Reported measurements

Task: give the experimental result for CdCl2(H2O)2.5 (298.15 K).
Answer: formation enthalpy -1131.9 kJ/mol

Q: What formation enthalpy has been measured for Tc2O7 (298 K)?
A: -1112.9 kJ/mol.

Q: What formation enthalpy has been measured for Ba2Pb?
A: -201 kJ/mol.

Task: give the experimental result for HfBr4 (298.15 K).
Answer: formation enthalpy -767.3 kJ/mol

Q: What formation enthalpy has been measured for ErBr3 (298 K)?
A: -838.9 kJ/mol.

Task: give the experimental result for NaNH2 (rhombic, 298 K).
Answer: formation enthalpy -124 kJ/mol

Q: What formation enthalpy has been measured for PbO(H2O) (298.15 K)?
A: -514.5 kJ/mol.

Q: What formation enthalpy has been measured for CoSO4(H2O)6 (298 K)?
A: -2691.5 kJ/mol.